Reported measurements

According to lab measurements, Ge (film, at 10000 nm) has a refractive index of 4.2.